What is the band gap of NiSc2? It has none, as it is a metal. Ni3Sn4 is a metal ($E_g$ = 0 eV).